Reported measurements

composition & method & hole mobility [cm²/(V s)] \\
\hline
GaP (p-type layer, Mg-implanted 2e15 cm-2 at 150 keV, annealed 900 C, Hall, 298 K) & experiment & 35 \\
C (Fd-3m, film, diamond, B-doped CVD film, 6.4e16 cm-3 doping, Hall, 215 K) & experiment & 2750 \\
SnTe (film, 2.5e+20 carriers per cm³, p-type evaporated epitaxial film, 298 K) & experiment & 200 \\
InP (approximate, 298 K) & experiment & 150 \\
ZnO (film, 2.3e+18 carriers per cm³, p-type, Ag-doped, on c-plane sapphire) & experiment & 3.03 \\
LiZnP (F-43m) & experiment & 25 \\
RhSb3 (Im-3, skutterudite, approximate value, 298 K) & experiment & 7000 \\
GaAs (F-43m, 1e+17 carriers per cm³, zincblende, p-type, acceptor density 1e17 cm-3, 300 K) & experiment & 250 \\
CdS (purest available material, drift, 300 K) & experiment & 50 \\
AlN (P63mc, wurtzite, highest value) & experiment & 14 \\
HgI2 (along c, drift, 298 K) & experiment & 4 \\
GaN (P63mc, wurtzite, low doping, 298 K) & experiment & 30 \\
Sn (alpha, 298 K) & experiment & 2400 \\
InP (near-intrinsic impurity level, 400 K) & experiment & 60 \\
CoSb3 (Im-3, skutterudite, p-type, approximate, 298 K) & experiment & 2000 \\
SiC (6H) & experiment & 60 \\